Task: give the experimental result for Nb4AlC3 (300 K).
Answer: thermal conductivity 13 W/(m K)

Task: give the experimental result for Cu (255 K).
Answer: thermal conductivity 398 W/(m K)

Q: What thermal conductivity has been measured for Al2O3 (ceramic, 298 K)?
A: 32.6 W/(m K).

Q: What thermal conductivity has been measured for Os (400 K)?
A: 87 W/(m K).

Task: give the experimental result for Cd (473 K).
Answer: thermal conductivity 92 W/(m K)

Task: give the experimental result for MgO (ceramic, 573 K).
Answer: thermal conductivity 15.91 W/(m K)

Task: give the experimental result for BeO (ceramic, 99.5% BeO, Japanese grade, 298 K).
Answer: thermal conductivity 255 W/(m K)

Task: give the experimental result for ThO2 (unirradiated, 811 K).
Answer: thermal conductivity 4.64 W/(m K)

Q: What thermal conductivity has been measured for InAs (F-43m, 300 K)?
A: 27.3 W/(m K).

Task: give the experimental result for NbC (approximate value, 2673 K).
Answer: thermal conductivity 46.9 W/(m K)

Q: What thermal conductivity has been measured for IrSb3 (skutterudite, lattice part, approximate)?
A: 10 W/(m K).

Q: What thermal conductivity has been measured for BeO (ceramic, sintered substrate)?
A: 260 W/(m K).

Q: What thermal conductivity has been measured for Y2O3 (cubic, 300 K)?
A: 13.5 W/(m K).

Q: What thermal conductivity has been measured for Na24Si136 (type II clathrate, total, large electronic contribution, 300 K)?
A: 24 W/(m K).

Task: give the experimental result for KAlSi3O8 (microcline, bulk average, natural mineral, from water-saturated powder).
Answer: thermal conductivity 2.39 W/(m K)

Q: What thermal conductivity has been measured for Zn (298 K)?
A: 112.63 W/(m K).